Measured properties

[measured] EuTe: density = 6.48 g/cm³
[measured] Ga (293 K): density = 5.91 g/cm³
[measured] Zn(NH3)2Cl2: density = 2.091 g/cm³
[measured] NaNO3 (printed as specific gravity): density = 2.26 g/cm³
[measured] CaSb4O4(SO4)2(OH)2(H2O)2 (C2/c, peretaite, measured specific gravity): density = 4 g/cm³
[measured] La (P63/mmc, α, dhcp, 293 K): density = 6.163 g/cm³
[measured] Cu2GeS3 (ZnS type, directly measured, not X-ray): density = 4.36 g/cm³
[measured] Al8Mg3FeSi6 (hexagonal): density = 2.82 g/cm³
[measured] PbO2 (298 K): density = 9.773 g/cm³
[measured] LaC2 (α): density = 5.35 g/cm³
[measured] KFeS2: density = 2.563 g/cm³
[measured] CaMg(CO3)2 (dolomite, printed as specific gravity): density = 2.8 g/cm³
[measured] Mg2Si (300 K): density = 2 g/cm³
[measured] SiO2 (low quartz, 295 K): density = 2.655 g/cm³
[measured] Al2Si4O10(OH)2 (pyrophyllite, specific gravity): density = 2.84 g/cm³
[measured] Cs3ZrF7 (face-centered cubic): density = 4.53 g/cm³
[measured] ThSi (theoretical density): density = 8.92 g/cm³
[measured] Ca5Ge3 (I4/mcm, Cr5B3 type): density = 3.16 g/cm³
[measured] CaBe2(PO4)2 (hurlbutite): density = 2.88 g/cm³
[measured] NH4NO3 (ammonia-niter, orthorhombic): density = 1.725 g/cm³
[measured] Lu (hcp (α), 293 K): density = 9.85 g/cm³
[measured] Mo2C (hexagonal L'3): density = 9.06 g/cm³
[measured] PuO2 (approximate, theoretical density): density = 11 g/cm³
[measured] MnS2O6(H2O)4 (298 K): density = 1.96 g/cm³
[measured] PbCl2 (cotunnite): density = 5.906 g/cm³
[measured] Pu (body-centered tetragonal, phase stable 452-480 C): density = 16 g/cm³
[measured] Fe2O3 (R-3c, hematite, mineral, given as specific gravity): density = 5.26 g/cm³
[measured] Cu0.706Zn0.294 (70/30 brass): density = 8.5 g/cm³
[measured] NaN3 (298 K): density = 1.85 g/cm³
[measured] Cu2HgI4 (α (high-temperature, disordered sphalerite-like)): density = 6.009 g/cm³
[measured] TaH (given as specific gravity): density = 15.1 g/cm³
[measured] YbRh1.4Sn4.6 (phase I, primitive cubic, 298 K): density = 8.9 g/cm³